Experiments find that AgGaGeS4 (orthorhombic) has a unit cell of a = 12.039 Å.